compound, source, density [g/cm³]
Hg(NH3)2Cl2, lab-measured, 3.77
"Na2B4O7(H2O)10 (borax, approximate)", lab-measured, 1.7
"SnO2 (P42/mnm, cassiterite, specific gravity)", lab-measured, 7.02
"GaNH4(SO4)2(H2O)12 (Pa-3, alum)", lab-measured, 1.777
PbI2 (hexagonal (brucite type)), lab-measured, 6.16
"NaCl (rock salt, 290 K)", lab-measured, 2.2
"ZnPS3 (monoclinic, calculated from lattice parameters)", lab-measured, 3.24
"Mn3B2O6 (Pnnm, jimboite, calculated from X-ray cell)", lab-measured, 4.09
CsCl (cubic), lab-measured, 3.988
"CaCO3 (R-3c, calcite)", lab-measured, 2.715
LaSi2 (tetragonal), lab-measured, 5.14
"CaSO4(H2O)2 (gypsum, specific gravity of pigment)", lab-measured, 2.36
"Ag8GeS6 (argyrodite, orthorhombic, specific gravity of mineral)", lab-measured, 6.2
ThO2 (288 K), lab-measured, 9.87
"Mg0.94Fe0.06SiO3 (Pbca, enstatite, natural crystal with minor Al, Cr, Ni)", lab-measured, 3.249
CrI2 (298 K), lab-measured, 5.1
"Sn (α, gray)", lab-measured, 5.75
KI (given as specific gravity), lab-measured, 3.13
"Lu2O3 (ceramic, cubic, Eu,Tb-doped)", lab-measured, 9.4
"Ca10(PO4)6F2 (fluorapatite, 298 K)", lab-measured, 3.2
Al2O3 (800 K), lab-measured, 3.937
"Ho20Ru4I28 (P-43m, X-ray density, 293 K)", lab-measured, 6.617
"Nd4InSbSe9 (tetragonal, calculated from X-ray cell)", lab-measured, 6.351
"U (Im-3m, gamma, bcc, calculated from X-ray cell, 1078 K)", lab-measured, 18.06